{"formula": "Cr (bcc, 1366 K)", "source": "measured", "Young's modulus [GPa]": 207}
{"formula": "Pd78Cu6Si16 (amorphous, metallic glass ribbon or wire, 298 K)", "source": "measured", "Young's modulus [GPa]": 88}
{"formula": "Cr (polycrystal, bcc, swaged arc-cast electrolytic metal, recrystallized at 1200 C, 873 K)", "source": "measured", "Young's modulus [GPa]": 202}
{"formula": "TlCl0.7Br0.3 (KRS-6, nominal composition, 298 K)", "source": "measured", "Young's modulus [GPa]": 20.7}
{"formula": "SiO2 (amorphous)", "source": "measured", "Young's modulus [GPa]": 69.58}
{"formula": "SiC (ceramic, extrapolated to zero porosity, 298 K)", "source": "measured", "Young's modulus [GPa]": 445}
{"formula": "SiO2 (amorphous, silica glass)", "source": "measured", "Young's modulus [GPa]": 70}
{"formula": "Au (wire metallurgy)", "source": "measured", "Young's modulus [GPa]": 78}